Measured properties

formula & method & hole mass [m_e] \\
\hline
AgBr (L-point valence band maximum, transverse) & experiment & 0.52 \\
CdTe (F-43m, zincblende, light holes, 300 K) & experiment & 0.13 \\
PbTe (band curvature mass, multivalley, longitudinal, 298 K) & experiment & 0.27 \\
Mn15Si26 (along [100], 600 K) & experiment & 11 \\
PbS (low temperature, longitudinal) & experiment & 0.11 \\
Ag2S (polycrystal, α, acanthite) & experiment & 1.1 \\
GaSb (F-43m, sphalerite) & experiment & 0.39 \\
InAs (F-43m, zincblende) & experiment & 0.4 \\
PbSe (curvature mass of one valley, transverse, 298 K) & experiment & 0.047 \\
InSb (band curvature mass, light holes, 298 K) & experiment & 0.015 \\
InSb (F-43m, zincblende, light holes) & experiment & 0.02 \\
Ge (heavy hole, along [100]) & experiment & 0.28 \\